| formula | work function [eV], lab-measured |
|---|---|
| TiN (2000 K) | 3.75 |
| Pb (mean of literature values) | 4.04 |
| Mo (polycrystal, average over exposed faces, mean of several experiments) | 4.25 |
| Th (thermionic) | 3.38 |